Laboratory data

La2O3 (film, MBE film, with GaN, GaN's edge is higher) by measurement -> size of the valence band offset 1.9 eV
ZnSe ((001) face, Zn-rich interface, MBE-grown on GaAs, with GaAs) by measurement -> size of the valence band offset 1.2 eV
Si (with SiO2, Si's edge is higher) by measurement -> size of the valence band offset 4.7 eV
CdSe (amorphous Si on cleaved CdSe, staggered gaps, with Si, Si's edge is higher) by measurement -> size of the valence band offset 1.2 eV
Ga2O3 (Al2O3 by ALD, with Al2O3, Ga2O3's edge is higher) by measurement -> size of the valence band offset 0.07 eV
GaAs ((100) face, intrinsic value, no Si interlayer, with AlAs) by measurement -> size of the valence band offset 0.4 eV
(Al0.65Ga0.35)2O3 (film, Al2O3 deposited by ALD, with Al2O3, (Al0.65Ga0.35)2O3's edge is higher) by measurement -> size of the valence band offset 0.33 eV
GaN (film, with Cu4O3) by measurement -> size of the valence band offset 1.65 eV
GdScO3 (film, with Si, Si's edge is higher) by measurement -> size of the valence band offset 2.5 eV
CdSe (F-43m, film, zincblende, type II alignment, with ZnTe) by measurement -> size of the valence band offset 0.64 eV
CdS (with Ge, Ge's edge is higher, 298 K) by measurement -> size of the valence band offset 1.4 eV
Ge (film, Ge pseudomorphically strained on Si, with Si) by measurement -> size of the valence band offset 0.83 eV